composition	density (measured) [g/cm³]
MgSiO3 (enstatite)	3.18
Na4MgSi2Se6 (monoclinic, from X-ray cell)	3.506
Ca2Nb2O7	4.39
Mg(NO3)2(H2O)6 (P21/c)	1.6363
BeO (theoretical full density)	3.008
(NH4)2Cr2O7 (monoclinic, 298 K)	2.15
GdCo5 (P6/mmm, CaCu5 type)	8.8
CaMg(CO3)2 (R-3, dolomite, specific gravity of mineral)	2.8
Fe0.4Mo6S8Sn (R-3, Chevrel phase, directly measured density)	5.67
Ca3(PO4)2 (ceramic, β, 298 K)	3.07
Sm0.75Y0.25S (Fm-3m, polycrystal, NaCl type)	6.09
Nb5Ge3 (I4/mcm, W5Si3 type)	8.55
KNaZrSi3O9(H2O)2 (Pna21, georgechaoite, measured specific gravity)	2.7
Mn3C	7.53
Sc (hcp)	2.985
CaHAsO4(H2O)2 (pharmacolite)	2.73